Hf (Im-3m, β, bcc) by measurement -> unit cell a = 3.61 Å